Laboratory data

composition, source, heat capacity [cal/(mol K)]
GdN (293 K), lab-measured, 11.584
"TiC (Fm-3m, B1)", lab-measured, 7.987
"U3O7 (α, tetragonal, 298 K)", lab-measured, 51.09
LuCl3(H2O)6 (298 K), lab-measured, 82